| composition | unit cell, measured |
|---|---|
| CaNaPO4 (high-temperature hexagonal or trigonal form, 1173 K) | a = 5.36 Å, c = 7.33 Å |